Laboratory data

According to lab measurements, GaAs (at 1064 nm) has a refractive index of 3.47.
According to lab measurements, TiO2 (film, at 1550 nm, 298 K) has a refractive index of 2.2.